Q: What defect level above the valence band has been measured for GaSb (double acceptor, shallower level, for native defect (Ga antisite or Ga vacancy-Ga antisite complex))?
A: 33 meV.

Task: give the experimental result for GaAs (film, HL4 hole trap, apparent activation energy, T^2 corrected, for Cu).
Answer: defect level above the valence band 420 meV

Task: give the experimental result for Si (acceptor, substitutional, for Al).
Answer: defect level above the valence band 67 meV

Q: What defect level above the valence band has been measured for ZnO (acceptor, N-implanted, from donor-acceptor-pair line, for N)?
A: 177 meV.

Task: give the experimental result for CdS (acceptor, substitutional, for Li).
Answer: defect level above the valence band 165 meV

Q: What defect level above the valence band has been measured for GaAs (shallow acceptor, for C, 20 K)?
A: 26.9 meV.

Task: give the experimental result for CuInSe2 (acceptor, from free-to-bound line with gap 1.058 eV, for Cu on In antisite).
Answer: defect level above the valence band 86 meV

Q: What defect level above the valence band has been measured for ZnSe (acceptor, for Na)?
A: 126 meV.

Task: give the experimental result for GaN (P63mc, wurtzite, acceptor, substituting Ga, approximate value, for Zn).
Answer: defect level above the valence band 340 meV

Q: What defect level above the valence band has been measured for ZnTe (acceptor, for Ag)?
A: 121 meV.

Task: give the experimental result for Ge (acceptor, optical ionisation energy, for Be).
Answer: defect level above the valence band 24.81 meV

Task: give the experimental result for CuInSe2 (film, acceptor, Cu/In = 1.01, for Cu vacancy, 10 K).
Answer: defect level above the valence band 40 meV

Task: give the experimental result for GaAs (acceptor, approximate value, low concentration, for Be).
Answer: defect level above the valence band 30 meV

Task: give the experimental result for SiC (6H, acceptor, k2 site, thermal activation energy, tentative assignment, for B, 150 to 320 K).
Answer: defect level above the valence band 420 meV

Task: give the experimental result for Ge (acceptor ionization energy, for Be).
Answer: defect level above the valence band 25 meV

Task: give the experimental result for CdTe (acceptor, substitutional, for Cu).
Answer: defect level above the valence band 147 meV